Measured properties

| compound | Curie-Weiss temperature [K], experimental |
|---|---|
| Tb2O3 | -13 |
| MnF2 (approximate) | -80 |
| HoAgSe2 (polycrystal, ErAgSe2 type, Curie-Weiss fit 40-300 K) | -3.6 |
| CsMnF4 | 21 |